{"formula": "Li5PuO6 (P3112, Li5ReO6 type, does not follow Curie-Weiss law, for Pu)", "source": "measured", "effective paramagnetic moment [μB]": 0.34}
{"formula": "GdCo3B2 (per formula unit, one Gd, for Gd)", "source": "measured", "effective paramagnetic moment [μB]": 8}
{"formula": "Bi1.6Fe0.35Ti2O7 (Fd-3m, pyrochlore, oxygen-deficient, O7-δ; moment at the stated temperature, for Fe, 77 K)", "source": "measured", "effective paramagnetic moment [μB]": 4.6}
{"formula": "PrNi2 (for Pr)", "source": "measured", "effective paramagnetic moment [μB]": 3.6}
{"formula": "GdC2 (for Gd)", "source": "measured", "effective paramagnetic moment [μB]": 7.7}
{"formula": "ErAl2 (Fd-3m, C15, for Er)", "source": "measured", "effective paramagnetic moment [μB]": 9.5}
{"formula": "Cs2OsF6 (for Os, 300 K)", "source": "measured", "effective paramagnetic moment [μB]": 1.5}
{"formula": "CoO (Fm-3m, rock salt, for Co)", "source": "measured", "effective paramagnetic moment [μB]": 5.1}
{"formula": "Eu2B2(SO4)6 (Van Vleck paramagnet, typically evaluated at 300 K, for Eu)", "source": "measured", "effective paramagnetic moment [μB]": 3}
{"formula": "Tb3Al2 (for Tb)", "source": "measured", "effective paramagnetic moment [μB]": 10}
{"formula": "FeNbO4 (monoclinic, fit above 60 K, minor α-Fe2O3 impurity, for Fe)", "source": "measured", "effective paramagnetic moment [μB]": 4.5}
{"formula": "MnGeO3 (Pbca, orthopyroxene (enstatite type), Curie-Weiss fit above 150 K, for Mn)", "source": "measured", "effective paramagnetic moment [μB]": 5.5}
{"formula": "(NH4)2Co(SO4)2(H2O)6 (high spin, for Co, 300 K)", "source": "measured", "effective paramagnetic moment [μB]": 5.1}
{"formula": "CsTi(SO4)2(H2O)12 (for Ti, 300 K)", "source": "measured", "effective paramagnetic moment [μB]": 1.8}
{"formula": "(NH4)2Fe(SO4)2(H2O)6 (for Fe, 90 K)", "source": "measured", "effective paramagnetic moment [μB]": 5.4}
{"formula": "CrI3 (Curie-Weiss fit above about 80 K, for Cr)", "source": "measured", "effective paramagnetic moment [μB]": 4}
{"formula": "YbIr2Zn20 (Curie-Weiss fit with constant term, for Yb, along [100])", "source": "measured", "effective paramagnetic moment [μB]": 4.5}
{"formula": "GdRhSi (Pnma, TiNiSi type, for Gd)", "source": "measured", "effective paramagnetic moment [μB]": 8}
{"formula": "UAsS (P4/nmm, PbFCl type, for U)", "source": "measured", "effective paramagnetic moment [μB]": 3.3}
{"formula": "CsTi(SO4)2(H2O)12 (for Ti, 90 K)", "source": "measured", "effective paramagnetic moment [μB]": 1.6}
{"formula": "MnSO4(H2O)5 (triclinic, approximate, for Mn, 78.8 to 293.2 K)", "source": "measured", "effective paramagnetic moment [μB]": 5.9}
{"formula": "Y2Co7B3 (for Co)", "source": "measured", "effective paramagnetic moment [μB]": 2.1}
{"formula": "Co(NH4)2(SO4)2(H2O)6 (Tutton salt, for Co, along principal axis 2, 296 K)", "source": "measured", "effective paramagnetic moment [μB]": 4.5}
{"formula": "CoSO4 (Cmcm, α, for Co)", "source": "measured", "effective paramagnetic moment [μB]": 5.7}
{"formula": "Mn0.052Cu0.948 (spin-glass alloy, clusters may enhance moment, for Mn)", "source": "measured", "effective paramagnetic moment [μB]": 8}
{"formula": "K2MnO4 (for Mn)", "source": "measured", "effective paramagnetic moment [μB]": 1.7}
{"formula": "KCuBr3 (at 295 K, falls on cooling from dimer coupling, for Cu, 295 K)", "source": "measured", "effective paramagnetic moment [μB]": 1.5}
{"formula": "GdRu4P12 (Im-3, filled skutterudite, Curie-Weiss fit above 100 K, for Gd)", "source": "measured", "effective paramagnetic moment [μB]": 8}
{"formula": "Cu0.1Mg0.9Al2O4 (Fd-3m, spinel, quenched from 1173 K, for Cu)", "source": "measured", "effective paramagnetic moment [μB]": 2.3}
{"formula": "CoRh2O4 (Fd-3m, spinel, for Co)", "source": "measured", "effective paramagnetic moment [μB]": 4.5}
{"formula": "U0.97Gd0.03Al2 (for Gd)", "source": "measured", "effective paramagnetic moment [μB]": 8.9}
{"formula": "TiF3 (from Curie constant, for Ti)", "source": "measured", "effective paramagnetic moment [μB]": 1.8}